Experiments find that Se (at 490 nm, computed from measured optical constants) has a reflectance of 35 %.
Experiment gives VSi2 (film, at 644 nm, 298 K) a reflectance of 30 %.
Experiment gives FeS2 (marcasite, in air, lower value of bireflectance) a reflectance of 47.6 %.
Experiment gives Rh (at 1064 nm, polished surface) a reflectance of 84 %.
Experiments find that SrSO4 (at 22000 nm, celestine, along b) has a reflectance of 6.17 %.
Experiments find that Ni (film, at 700 nm, freshly evaporated mirror coating, 293 K) has a reflectance of 68.5 %.
Experiments find that Au (at 700 nm, thick layer) has a reflectance of 92 %.
Experiment gives Rh (film, at 8000 nm, evaporated film) a reflectance of 95.2 %.